Experimental results

In the laboratory, Sr0.7La0.3Fe11.7Co0.3O19 (magnetoplumbite) shows a Curie temperature of 713 K.
According to lab measurements, Sm3Fe5O12 (Ia-3d, garnet) has a Curie temperature of 565 K.
In the laboratory, GdCo2 shows a Curie temperature of 416 K.
According to lab measurements, YFe11Mo (tetragonal) has a Curie temperature of 472 K.
According to lab measurements, EuO (powder, insulating sample) has a Curie temperature of 69.3 K.
According to lab measurements, MnSi (P213, film, B20, epitaxial film on Si(111), approximate) has a Curie temperature of 43 K.
In the laboratory, FeInCrS4 (Fd-3m, spinel) shows a Curie temperature of 75 K.
In the laboratory, DyAl2 (Fd-3m, C15) shows a Curie temperature of 58 K.
In the laboratory, NdFe10V2 (I4/mmm, ThMn12 type) shows a Curie temperature of 570 K.
According to lab measurements, Cr7Te8 (disordered) has a Curie temperature of 343 K.
According to lab measurements, Ce2Fe17C2.5 (R-3m, Th2Zn17 type, C content approximate) has a Curie temperature of 589 K.
In the laboratory, Pd0.9972Fe0.0028 shows a Curie temperature of 9 K.
In the laboratory, CuCr1.2Ti0.8S4 (Fd-3m, spinel) shows a Curie temperature of 100 K.
According to lab measurements, EuO (NaCl type) has a Curie temperature of 67 K.
According to lab measurements, Ca3Co4O9 (polycrystal, ferrimagnetic transition) has a Curie temperature of 19 K.
According to lab measurements, Th2Fe14B has a Curie temperature of 480 K.
According to lab measurements, Cr2S3 (rhombohedral, ferrimagnetic) has a Curie temperature of 120 K.
In the laboratory, Mn3O4 shows a Curie temperature of 43 K.
In the laboratory, Tb0.6Gd0.4Al2 (in 19 kOe field) shows a Curie temperature of 133 K.
In the laboratory, MgFe2O4 shows a Curie temperature of 713 K.
In the laboratory, DyPd2Si (Pnma, Fe3C type) shows a Curie temperature of 9 K.
In the laboratory, Eu4Sr4Ga16Ge30 (type-I clathrate) shows a Curie temperature of 15 K.
In the laboratory, NiMnSb shows a Curie temperature of 728 K.
In the laboratory, Fe3O4 (polycrystal, spinel) shows a Curie temperature of 849 K.
According to lab measurements, BaFe18O27 (W-type hexaferrite) has a Curie temperature of 730 K.
In the laboratory, Gd6Fe23 (amorphous, film) shows a Curie temperature of 420 K.
In the laboratory, Gd1.1Fe9.5Cr2.5 (I4/mmm, polycrystal, ThMn12 type, nominal composition, dominant phase) shows a Curie temperature of 608 K.
According to lab measurements, Dy0.36Er0.24Gd0.4Co2 (F-43m, polycrystal, cubic C15 superstructure, upper of two magnetic transitions) has a Curie temperature of 264 K.
In the laboratory, Au4Mn (Fm-3m, disordered fcc) shows a Curie temperature of 120 K.
According to lab measurements, La0.835Na0.165MnO3 has a Curie temperature of 342 K.
According to lab measurements, NaMnCrF6 has a Curie temperature of 21 K.
In the laboratory, HoP (NaCl type, onset of spontaneous moment, complex magnetic structure) shows a Curie temperature of 5.5 K.